Laboratory data

formula, source, unit cell
"LiTaO3 (R3c, near-stoichiometric composition, 298 K)", experimental, "a = 5.151 Å, c = 13.773 Å"
"Si3N4 (α, hexagonal)", experimental, c = 5.6 Å
"Ru2MnSi (Fm-3m, L21, 298 K)", experimental, a = 5.887 Å
Ca2Al2SiO7 (cubic), experimental, a = 14.58 Å
"LiSrAl3N4 (triclinic, doped with 0.4 at% Eu)", experimental, "a = 5.866 Å, b = 7.511 Å, c = 9.965 Å"
"Na2SnF6 (P42/mnm, trirutile)", experimental, "a = 5.06 Å, c = 10.11 Å"
"Cd(OH)2 (γ, monoclinic)", experimental, "a = 5.67 Å, b = 10.25 Å, c = 3.41 Å"
"LiInS2 (annealed, rose-coloured)", experimental, a = 6.893 Å